Laboratory data

composition & method & linear thermal expansion coefficient [10⁻⁶/K] \\
\hline
NaAl11O17 (beta-alumina, linear regression of lattice parameter, relative to 0 C, along c, 298 to 1273 K) & experiment & 7.57 \\
Te (trigonal, in the basal plane, 260 K) & experiment & 28.4 \\
ZrBe13 (mean, 80-2700 F, 300 to 1755 K) & experiment & 17.6 \\
BaSO4 (barite, along c, 298 K) & experiment & 14 \\
FeCr2O4 (chromite, 293 to 1273 K) & experiment & 8 \\
Ca2Al2FeSi3O12(OH) (epidote, tensor component alpha11, Cartesian axes, b unique, along x1, 298 K) & experiment & 3.13 \\
SiC (6H) & experiment & 4.8 \\
In (along a, 400 K) & experiment & 77.3 \\
Cr (293 K) & experiment & 5 \\
SrFe12O19 (ceramic, sintered magnet) & experiment & 10 \\
Li2ZnSiO4 (293 to 473 K) & experiment & 9 \\
Cu6Sn5 (C2/c, η, monoclinic, 298 to 333 K) & experiment & 16.3 \\
Bi (along c) & experiment & 15 \\
Bi2Te3 (in the basal plane, 300 K) & experiment & 12.9 \\
BeO (ceramic, 99.5% BeO) & experiment & 6.4 \\
La(Al0.25Mg0.5Ta0.25)O3 (complex perovskite, approximate) & experiment & 11.9 \\
(La0.7Sr0.3)0.9CoO3 (ceramic, rhombohedral perovskite, oxygen content 3-delta, 298 to 1273 K) & experiment & 14.2 \\
HfMo2O8 (trigonal, along c, 298 to 473 K) & experiment & 90.1 \\
Mg2Al4Si4.55Ge0.45O18 (hexagonal cordierite (indialite structure), along a, 298 to 1083 K) & experiment & 2.54 \\
KH2AsO4 (mean from transition temperature to 25 C, along c, 95 to 298 K) & experiment & 43.6 \\
Ta2O5 & experiment & 4.7 \\
Nd (polycrystal, 100 K) & experiment & 6.5 \\
Y2BaCuO5 (powder, along a, 298 to 723 K) & experiment & 11.8 \\
Re (P63/mmc, hcp) & experiment & 6.2 \\
Ba0.5Sr0.5CoO3 (P63/mmc, ceramic, in air, mean over linear region between room temperature and 900 C, oxygen content nominal) & experiment & 15.6 \\
Zn (273 to 373 K) & experiment & 36 \\
Fe2B (along [100], 293 to 1073 K) & experiment & 11.8 \\
SiO2 (quartz, in the basal plane) & experiment & 13.17 \\
Cu (293 to 1023 K) & experiment & 18.6 \\
LiYF4 (along a, 100 K) & experiment & 2.36 \\
AuZn (500 K) & experiment & 19 \\
SrTiO3 (Pm-3m, cubic perovskite, approximate value) & experiment & 11 \\